Values from experiment

Measurements on SiO2 (quartz, adiabatic) yield a bulk modulus of 37 GPa.

Measurements on MgAl2O4 (Fd-3m, spinel, adiabatic, 298 K) yield a bulk modulus of 197.9 GPa.

By experiment, one obtains for W a bulk modulus of 324 GPa.

By experiment, one obtains for Mg2SiO4 (Imma, wadsleyite (β), aggregate average from single-crystal moduli) a bulk modulus of 174 GPa.

Measurements on Pd77.5Ni6Si16.5 (amorphous, using estimated density, 298 K) yield a bulk modulus of 170 GPa.

By experiment, one obtains for CoO (Fm-3m, rock salt, adiabatic, Hill average, 295 K) a bulk modulus of 180.93 GPa.

By experiment, one obtains for Nb2AlC a bulk modulus of 208 GPa.

By experiment, one obtains for Sm a bulk modulus of 39.4 GPa.